Experimental results

AgInSe2 (I-42d, chalcopyrite, in the basal plane) by measurement -> static permittivity 11.94
ZnTe (F-43m, zinc-blende, 80 K) by measurement -> static permittivity 10.1
RbH2AsO4 (paraelectric, point group -42m, clamped (constant strain), along c) by measurement -> static permittivity 24
Ba3ZnNb2O9 (ceramic, at 9.5 GHz) by measurement -> static permittivity 41.1
SiO2 (amorphous, film, microwave dielectric film) by measurement -> static permittivity 4
SiC (4H) by measurement -> static permittivity 10.1
La2BaZnO5 (ceramic, at microwave frequency) by measurement -> static permittivity 20.3
Al2O3 (ceramic, α, at 1 MHz, 298 K) by measurement -> static permittivity 9.8
(PbFe0.5Nb0.5O3)0.53(PbFe0.6667W0.3333O3)0.30(PbMg0.3333Nb0.6667O3)0.17(PbTiO3)0.05 (ceramic, perovskite, with 0.2 wt% Mn oxide, 298 K) by measurement -> static permittivity 14970
BaTiO3 (along c) by measurement -> static permittivity 135
Ag3AsS3 (proustite, clamped, 20 MHz, in the basal plane, 298 K) by measurement -> static permittivity 14.5
(Ba0.85Ca0.15)(Ti0.9Zr0.1)O3 (ceramic, doped with 0.2 wt% CeO2 and 0.6 wt% Li2CO3, poled) by measurement -> static permittivity 3650
K0.44Na0.52Li0.04Nb0.84Ta0.1Sb0.06O3 (ceramic, at 1 kHz, textured) by measurement -> static permittivity 1570
Ca(Li0.333Nb0.667)0.7Sn0.3O3 (ceramic, orthorhombic perovskite, CaTiO3 type, at 11-13 GHz, oxygen-deficient O3-δ, sintered 1150 °C for 5 h, not corrected for porosity) by measurement -> static permittivity 23.5
LaAlO3 by measurement -> static permittivity 25
CdS (point group 6mm, along 40° from c) by measurement -> static permittivity 9.3
S (orthorhombic, at 400 MHz, along a) by measurement -> static permittivity 3.62
SiO2 (amorphous, fused quartz, 50 Hz to 100 MHz, 293 to 423 K) by measurement -> static permittivity 3.8
K10Sr44Nb102O304 (polydomain, at 15 kHz, along c, 295 K) by measurement -> static permittivity 1300
Na0.5K0.5NbO3 (eps11, constant stress, poled) by measurement -> static permittivity 600
TiO2 (P42/mnm, film, rutile, 3.5-26 nm film, O2-plasma oxidised above 380 C) by measurement -> static permittivity 120
LiNbO3 (clamped, from infrared data, along c, 298 K) by measurement -> static permittivity 25.5
LiNbO3 (mechanically clamped (constant strain), along c) by measurement -> static permittivity 29
LiF by measurement -> static permittivity 8.9